Reported measurements

[measured] Co0.5Fe0.5 (293 K): saturation magnetisation = 2.3 T
[measured] MgFe2O4 (Fd-3m, inverse spinel): saturation magnetisation = 0.139 T
[measured] Ni3Fe (300 K): saturation magnetisation = 1.265 T
[measured] Fe80B20 (amorphous, 0 K): saturation magnetisation = 1.86 T
[measured] Fe2O3 (film, α, anomalous ferromagnetic-like sputtered film, antiferromagnetic in bulk, 298 K): saturation magnetisation = 0.0565 T
[measured] Mg0.85Mn0.45Fe1.7O4 (ceramic, saturation induction Bs of sintered core): saturation magnetisation = 0.22 T
[measured] Fe (Im-3m, film, bcc, oblique-incidence evaporated, typical value): saturation magnetisation = 2.011 T
[measured] Dy: saturation magnetisation = 3.64 T